Laboratory data

Task: give the experimental result for WO3 (summed from stepwise oxidation enthalpies, 298 K).
Answer: formation enthalpy -837 kJ/mol

Task: give the experimental result for ZnSe (α, extrapolated from 900-1200 K equilibrium data, large uncertainty, 298 K).
Answer: formation enthalpy -186 kJ/mol

Q: What formation enthalpy has been measured for WC (α)?
A: -40 kJ/mol.

Task: give the experimental result for UO3 (monoclinic, 298 K).
Answer: formation enthalpy -1220 kJ/mol

Q: What formation enthalpy has been measured for GeO (298 K)?
A: -255 kJ/mol.

Task: give the experimental result for Na2SO3 (298 K).
Answer: formation enthalpy -1090 kJ/mol

Q: What formation enthalpy has been measured for K2WCl7?
A: -1430 kJ/mol.

Task: give the experimental result for PbCl2(NH3)1.
Answer: formation enthalpy -462 kJ/mol

Task: give the experimental result for Mo2C (β, hexagonal, 298 K).
Answer: formation enthalpy -46 kJ/mol

Q: What formation enthalpy has been measured for XeF4 (solid, 298 K)?
A: -250 kJ/mol.

Task: give the experimental result for VOPO4 (298 K).
Answer: formation enthalpy -1660 kJ/mol

Task: give the experimental result for K2PdCl6 (298 K).
Answer: formation enthalpy -1190 kJ/mol

Q: What formation enthalpy has been measured for FeSO4 (298 K)?
A: -920 kJ/mol.

Q: What formation enthalpy has been measured for PbClF (298 K)?
A: -535 kJ/mol.

Task: give the experimental result for AgF (298 K).
Answer: formation enthalpy -203 kJ/mol

Task: give the experimental result for AmO2 (Fm-3m, fluorite).
Answer: formation enthalpy -932 kJ/mol